## Cu (Cu 2p3/2, for Cu)
Measured results
core-level binding energy: 932.3 eV

## KI (4p, for I)
Measured results
core-level binding energy: 123.1 eV